[measured] Al2O3 (polycrystal, continuous Nextel 610 fiber): Young's modulus = 370 GPa
[measured] Si3N4 (ceramic, 1533 K): Young's modulus = 300 GPa